{"formula": "UO2 (annealed in H2 flow, for Xe)", "source": "measured", "activation energy of diffusion [eV]": 3.95}
{"formula": "K (self-diffusion, for K)", "source": "measured", "activation energy of diffusion [eV]": 0.4228}